NaFePO4 (Pnma, at 589 nm, marićite, middle principal value) by measurement -> refractive index 1.695
(NH4)2UO2(NO3)4 (at 589 nm, greatest principal value) by measurement -> refractive index 1.67
Na4Fe(CN)6(H2O)10 (at 589 nm, monoclinic, middle principal value) by measurement -> refractive index 1.53
Pr2(MoO4)3 (at 589 nm) by measurement -> refractive index 2.007
SrSO4 (at 589 nm, celestine, greatest principal value, 373 K) by measurement -> refractive index 1.6295
SiC (R3m, at 691 nm, 15R, along c) by measurement -> refractive index 2.6676
Y2(SO4)3(H2O)8 (C2/c, at 589 nm, greatest principal value) by measurement -> refractive index 1.576
KBr (at 653.847 nm, 295 K) by measurement -> refractive index 1.5559
ZrO2 (cubic) by measurement -> refractive index 2.16
(CdSO4)3(H2O)8 (at 589 nm, monoclinic, only one index listed) by measurement -> refractive index 1.565
Ca2(SO4)(CO3)(H2O)4 (Pbcn, at 589 nm, rapidcreekite, greatest principal value) by measurement -> refractive index 1.531
Pb0.5Sr0.5TiO3 (film, at 532 nm) by measurement -> refractive index 2.27
GaN (at 400 nm) by measurement -> refractive index 2.55
Te (at 8000 nm, in the basal plane) by measurement -> refractive index 4.8
Ca3Mn4(OH)6(H2O)3(PO4)4 (C2/c, at 589 nm, robertsite, least principal value) by measurement -> refractive index 1.775
Na0.875K0.125Cl (at 589 nm) by measurement -> refractive index 1.536